Band gap
- Ga0.2In0.8Sb: 0.23 eV
- AgGaO2 (β): 2.18 eV
- PbGa2GeS6: 2.37 eV
- neodymium gallate (NdGaO3): 3.8 eV
- CuGaSnSe4: 1.42 eV
- Ga4B2O9: 4.46 eV